Reported measurements

Researchers measured Bi2Te3 (R-3m, 300 K) and found that its elastic constant C44 is 27.38 GPa.
Researchers measured Gd (hexagonal, 298 K) and found that its elastic constant C44 is 20.7 GPa.